formula & method & unit cell \\
\hline
Tl2Ba2Ca2Cu3O10 (I4/mmm, 2223) & experiment & c = 35.6 Å \\
Y3C (Fm-3m, NaCl type) & experiment & a = 5.102 Å \\
BeAl2O4 (chrysoberyl) & experiment & a = 5.47 Å, b = 9.39 Å, c = 4.42 Å \\
MgB2 (P6/mmm, AlB2 type) & experiment & a = 3.09 Å, c = 3.53 Å \\
P (A17, 293 K) & experiment & a = 3.31 Å \\
LaN (rock-salt) & experiment & a = 5.286 Å \\
Mo6Br12(H2O)2 (I4/m, tetragonal) & experiment & a = 9.437 Å, c = 11.729 Å \\
Co2Nb (Fd-3m, C15, 298 K) & experiment & a = 6.773 Å \\
InN (hexagonal) & experiment & a = 3.54 Å, c = 5.704 Å \\
Ga (orthorhombic, Cmca, 298 K) & experiment & a = 4.523 Å, b = 7.661 Å, c = 4.524 Å \\
SmMnO3 (orthorhombic) & experiment & c = 7.482 Å \\
Cr46Fe54 (P42/mnm, σ) & experiment & a = 8.8 Å, c = 4.56 Å \\